Values from experiment

[measured] EuTe (Fm-3m): Curie-Weiss temperature = -7.5 K
[measured] GdFe0.4Si1.6 (P6/mmm, AlB2 type): Curie-Weiss temperature = -30 K